Experimental results

| composition | density [kg/m³], measured |
|---|---|
| WC (298 K) | 15630 |
| Cd(OH)2 (P-3m1, β, 288 K) | 4790 |
| Zn (293 K) | 7130 |
| Co3(VO4)2 (Cmce) | 4500 |
| CdTe (cubic, 77 K) | 5840 |
| Pt (300 K) | 21390 |
| La0.7Sr0.3MnO3 (rhombohedral perovskite) | 6320 |
| In (polycrystal, 200 K) | 7370 |
| NaHSO4 (298 K) | 2440 |
| Er (298 K) | 9066 |
| VC | 5700 |
| CaAl2Si2O8 (anorthite) | 2750 |
| Dy2O3 | 8300 |
| MoB2 (P6/mmm, AlB2 type) | 7780 |
| Co0.5Fe0.5 (approximate composition, typical value) | 8180 |
| Al2O3 (ceramic, 99.99 wt% pure) | 3990 |
| U (773 K) | 18600 |
| Bi2S3 | 6780 |
| NH4H2PO4 (tetragonal, 298 K) | 1804 |
| KMg3AlSi3O10(OH)2 (phlogopite) | 2800 |
| Na2CO3(H2O)10 | 1425 |
| Mg (293 K) | 1739 |
| Ni (fcc, solid at the melting point, 1726 K) | 8210 |
| C (Fd-3m, film, diamond, nanocrystalline CVD diamond) | 3500 |
| B (300 K) | 2500 |
| GaAs | 5307 |
| Cu0.690Al0.267Ni0.032Ti0.011 | 7060 |
| TiCl2 (hexagonal, 298 K) | 3130 |
| (Mg0.91Fe0.09)2SiO4 (Fd-3m, ringwoodite, 298 K) | 3701 |
| BaSO4 (Pnma, baryte) | 4500 |
| (ZrO2)0.8(Y2O3)0.2 (cubic) | 5760 |
| Cd (P63/mmc, hcp, 293 K) | 8650 |